By experiment, one obtains for CsC60 (orthorhombic polymer) a unit cell of a = 9.1 Å, b = 10.22 Å, c = 14.17 Å.
Measurements on Pb3Mn7O15 (P63/mcm, hexagonal) yield a unit cell of a = 9.98 Å, c = 13.55 Å.
By experiment, one obtains for Pr3Ni4Ge4 (U3Ni4Si4 type) a unit cell of a = 4.098 Å, b = 4.182 Å, c = 24.013 Å.
Measurements on Pd0.448Zn0.552 (P4/mmm, CuAu (L1_0) type, face-centred tetragonal cell) yield a unit cell of a = 4.09 Å.
Measurements on Cu2SiTe3 (cubic or tetragonal) yield a unit cell of a = 5.93 Å.
Measurements on Gd2Co2.9Ga0.1 (La2Ni3 type) yield a unit cell of a = 5.315 Å, b = 9.613 Å, c = 7.169 Å.
Measurements on CrSi2 (hexagonal) yield a unit cell of a = 4.442 Å.
By experiment, one obtains for LiCoSO4F (triclinic) a unit cell of a = 5.172 Å, b = 5.422 Å, c = 7.184 Å.
By experiment, one obtains for Cu2(PO4)(OH) (libethenite) a unit cell of a = 8.063 Å, b = 8.398 Å, c = 5.887 Å.
By experiment, one obtains for Mn2GeO4 (β, modified spinel, quenched from high pressure) a unit cell of a = 6.025 Å, b = 12.095 Å, c = 8.752 Å.
By experiment, one obtains for EuPdP (P63/mmc, Ni2In type) a unit cell of a = 4.15 Å, c = 8.112 Å.
By experiment, one obtains for Cd(OH)2 a unit cell of a = 3.496 Å, c = 4.702 Å.
By experiment, one obtains for La3Si8O4N11 a unit cell of a = 15.85 Å, b = 4.903 Å, c = 18.039 Å.
Measurements on Ca5(PO4)3OH (film, hydroxyapatite, RF-sputtered on Ti blasted with 50 um grit, Ca/P 1.79) yield a unit cell of a = 9.411 Å, c = 6.876 Å.
Measurements on Pu2Co (P321, Fe2P type, Pu-rich limit) yield a unit cell of a = 7.902 Å, c = 3.549 Å.
Measurements on Mg3BN3 (orthorhombic, high-pressure phase, metastable, quenched from high pressure) yield a unit cell of a = 3.093 Å, b = 3.134 Å, c = 7.7 Å.
Measurements on KFe2(H2O)2Nb(PO4)2O2 (olmsteadite) yield a unit cell of a = 7.512 Å, b = 10 Å, c = 6.492 Å.
By experiment, one obtains for IrSi (orthorhombic) a unit cell of a = 5.56 Å, b = 3.21 Å, c = 6.27 Å.
By experiment, one obtains for Li5PuO6 (P3112, Li5ReO6 type) a unit cell of a = 5.19 Å, c = 14.48 Å.
By experiment, one obtains for XeF6 (phase III, monoclinic) a unit cell of a = 16.8 Å, b = 23.93 Å, c = 16.95 Å.
Measurements on NbBe12 yield a unit cell of a = 7.357 Å, c = 4.247 Å.
By experiment, one obtains for Mg2Zn3 (equilibrium precipitate in Mg-Zn alloy, cell angle gamma 138 deg) a unit cell of a = 17.24 Å, b = 14.45 Å, c = 5.2 Å.
Measurements on Dy3(BO3)2F3 (powder, synthesised at 5 GPa) yield a unit cell of a = 12.358 Å, b = 6.145 Å, c = 8.276 Å.
By experiment, one obtains for Sc2(SO4)3 (R-3) a unit cell of a = 8.67 Å, c = 22.5 Å.